{"formula": "Fe2O3 (1s, C 1s = 285.0 eV reference, for O)", "source": "measured", "core-level binding energy [eV]": 530}